InAs (Varshni fit value at 0 K, 0 K) | measured | band gap 0.42 eV
La2O3 | measured | band gap 5.7 eV
MnTe (approximate) | measured | band gap 1.3 eV
AgFeSe2 (I-42d, chalcopyrite) | measured | band gap 0.23 eV
AlN (F-43m, zincblende, 298 K) | measured | band gap 5.4 eV
Sc2O3 | measured | band gap 5.7 eV
InP (cubic (Td), direct) | measured | band gap 1.4 eV
Cs2HgSn3S8 (orthorhombic) | measured | band gap 2.72 eV
CdS (P63mc, wurtzite, direct, 300 K) | measured | band gap 2.3 eV
Al2O3 | measured | band gap 8.0 eV
AgAlO2 (β, cristobalite type) | measured | band gap 2.95 eV
ZnS (direct) | measured | band gap 3.67 eV
InP (p-type, Zn-doped) | measured | band gap 1.35 eV
CuInSe2 (film, direct, wavelength modulated absorption, 300 K) | measured | band gap 0.96 eV
CuGa3Se5 | measured | band gap 1.8 eV
GaSm3Ge0.5S7 (hexagonal, approximate value) | measured | band gap 2.5 eV
In0.52Ga0.48As (4e+16 carriers per cm³, band-to-band emission peak, n-type, photoluminescence, 5 K) | measured | band gap 0.83 eV
SnO2 (cassiterite) | measured | band gap 3.5 eV
CoAsS (cobaltite) | measured | band gap 0.5 eV
CdSe (direct, 0 K) | measured | band gap 1.85 eV
Cd0.7Zn0.3Se | measured | band gap 2.14 eV
Tl2Au4S3 (direct) | measured | band gap 1.63 eV
NaBr (Fm-3m, NaCl type) | measured | band gap 7.7 eV
CuBiS2 (approximate value) | measured | band gap 1.65 eV